Measured properties

## (ZrO2)0.97(Y2O3)0.03 (ceramic, 298 K)
Lab-measured results
heat capacity: 60.9 J/(mol K)

## NaAlSi3O8 (albite, 298 K)
Lab-measured results
heat capacity: 204.7 J/(mol K)

## Cu2Se (298 K)
Lab-measured results
heat capacity: 88.7 J/(mol K)

## CaSO4(H2O)0.5 (alpha, 298.15 K)
Lab-measured results
heat capacity: 119.41 J/(mol K)